Measured properties

Measurements on CdO (six-coordinate structure) yield a cohesive energy of 148 kcal/mol.
By experiment, one obtains for Ti (heat of sublimation at 298 K, 298 K) a cohesive energy of 112.7 kcal/mol.
Measurements on Pd (Fm-3m, fcc, atomization enthalpy at 298 K, 298 K) yield a cohesive energy of 90 kcal/mol.
By experiment, one obtains for Co (heat of sublimation to atoms at 25 C, 298 K) a cohesive energy of 101.6 kcal/mol.